{"formula": "Mn3Al2(SiO4)3 (spessartite)", "source": "measured", "unit cell": "a = 11.61 Å"}
{"formula": "TlPb4Sb7As2S18 (boscardinite)", "source": "measured", "unit cell": "b = 8.761 Å"}
{"formula": "CoGe1.5S1.5 (rhombohedral)", "source": "measured", "unit cell": "a = 11.336 Å, c = 13.918 Å"}
{"formula": "Pu2Co (P321, Fe2P type, Co-rich limit)", "source": "measured", "unit cell": "a = 7.763 Å, c = 3.648 Å"}
{"formula": "Ag5Fe3F14 (P4/mnc, powder, chiolite type, tetragonal, 298 K)", "source": "measured", "unit cell": "a = 7.408 Å, c = 11.05 Å"}
{"formula": "Pb9Sb8S21 (semseyite)", "source": "measured", "unit cell": "b = 11.974 Å"}
{"formula": "PtP2 (powder)", "source": "measured", "unit cell": "a = 5.696 Å"}
{"formula": "MnCoVAl (Fm-3m, polycrystal, L2_1 Heusler, annealed, 298 K)", "source": "measured", "unit cell": "a = 5.8 Å"}
{"formula": "NaCoF3 (GdFeO3 type)", "source": "measured", "unit cell": "a = 5.42 Å, b = 5.603 Å, c = 7.793 Å"}
{"formula": "Rb2Zn(H2O)6(SO4)2", "source": "measured", "unit cell": "a = 9.179 Å, b = 12.441 Å, c = 6.239 Å"}
{"formula": "Nb2C (γ, hcp)", "source": "measured", "unit cell": "c = 4.974 Å"}
{"formula": "CrFe (P42/mnm, D8b (sigma))", "source": "measured", "unit cell": "a = 8.797 Å, c = 4.558 Å"}
{"formula": "TlBa2Ca3Cu4O11 (P4/mmm, tetragonal)", "source": "measured", "unit cell": "a = 3.85 Å"}
{"formula": "Sc3C (Pm-3m, Fe4N type, 298 K)", "source": "measured", "unit cell": "a = 4.67 Å"}
{"formula": "InBO3 (R-3c, calcite type)", "source": "measured", "unit cell": "a = 4.823 Å, c = 15.456 Å"}
{"formula": "CoGa (Pm-3m, CsCl type)", "source": "measured", "unit cell": "a = 2.882 Å"}